Experimental results

Mg64Ni21Nd15 (amorphous) by measurement -> shear modulus 17.9 GPa
MgAl2O4 (isotropic average from single-crystal moduli, 750 K) by measurement -> shear modulus 103 GPa
CaCO3 (R-3c, calcite, Hill average of single-crystal stiffnesses, 298 K) by measurement -> shear modulus 31.81 GPa
Er by measurement -> shear modulus 28.3 GPa
CaF2 (polycrystal, cubic, 293 K) by measurement -> shear modulus 42 GPa
Hf (293 K) by measurement -> shear modulus 56 GPa
Pb (cubic, 298 K) by measurement -> shear modulus 8.19 GPa
Mg (along 44.5 deg from c) by measurement -> shear modulus 18.03 GPa
Pr by measurement -> shear modulus 14.8 GPa
Sn (I41/amd, white tin (β)) by measurement -> shear modulus 20.1 GPa
CaCO3 (calcite, isotropic polycrystalline average) by measurement -> shear modulus 29 GPa
U (polycrystal, alpha, alpha rolled at 630 C, 298 K) by measurement -> shear modulus 78.6 GPa
Cu (single-crystal modulus for specimen axis along the given direction, along [100]) by measurement -> shear modulus 75.51 GPa
Pd77.5Cu6Si16.5 (amorphous) by measurement -> shear modulus 30.1 GPa
ZrC (298 K) by measurement -> shear modulus 162 GPa
Cr2AlC (211 MAX phase) by measurement -> shear modulus 121 GPa